Laboratory data

formula	density (measured) [g/cm³]
KIO3	3.979
Mg3B7O13Cl (boracite)	2.95